composition & method & defect level above the valence band [eV] \\
\hline
Ge (acceptor, for Hg) & experiment & 0.087 \\
Ge (acceptor, for Ni) & experiment & 0.24 \\
Si (acceptor, substitutional, activation energy, for Zn) & experiment & 0.32 \\
C (diamond, acceptor, 0/- transition, optical (photochromic) energy, for vacancy-N2 complex (VN2)) & experiment & 3.4 \\
SiC (R3m, 15R, acceptor, one of several inequivalent sites, for Ga) & experiment & 0.311 \\
Ge (radiation defect, 1 MeV electron irradiation, for interstitial) & experiment & 0.42 \\
GaN (P63mc, wurtzite, acceptor, N site, for Si) & experiment & 0.19 \\
C (diamond, acceptor, thermal activation energy, for B) & experiment & 0.37 \\
GaAs (acceptor, Si on As sites, for Si) & experiment & 0.03 \\
Si (acceptor, -/0, for B) & experiment & 0.045 \\
SiC (P63mc, 6H, acceptor, thermal ionisation energy, one of two values, for Sc) & experiment & 0.55 \\
Ge (single acceptor 0/-, substitutional, corrected for Poole-Frenkel effect, for Ti) & experiment & 0.028 \\
CdTe (acceptor, Cl on Te site, for Cd vacancy-Cl complex) & experiment & 0.12 \\
SiC (P63mc, 6H, acceptor, shallow boron level, for B) & experiment & 0.3 \\
GaN (deep acceptor, attributed to C on N site, for C) & experiment & 0.9 \\
GaAs (acceptor, neutral to singly ionized, substitutional metal site, for Ni) & experiment & 0.2 \\
Ge (acceptor, for Ag) & experiment & 0.57 \\
Ge (donor, substitutional, for Au) & experiment & 0.04 \\
Si (acceptor, for Ga) & experiment & 0.067 \\
Si (interstitial Fe, p-type Si, for Fe) & experiment & 0.395 \\
CdTe (acceptor complex, Al-doped, thermal ionization energy, for A-center (Cd vacancy + Al on Cd site)) & experiment & 0.13 \\
ZnO (acceptor, Zn site, for Au) & experiment & 0.45 \\
Ge (for Hg) & experiment & 0.09 \\
Si (acceptor, for B) & experiment & 0.05 \\
InP (acceptor, substitutional, for Cr) & experiment & 0.96 \\
Ge (shallow acceptor, for In) & experiment & 0.0116 \\
CdSe (donor (0/+), substitutional on cation site, for Ti) & experiment & 1.69 \\
ZnSe (acceptor, on Se site, for As) & experiment & 0.7 \\
GaN (acceptor, N site, for C) & experiment & 0.89 \\
GaAs (main deep level, substitutional on Ga site, for Cr) & experiment & 0.88 \\
Si (labelled D (electron trap), implanted impurity, for Au) & experiment & 0.35 \\
Ge (acceptor, second level, for Mn) & experiment & 0.38 \\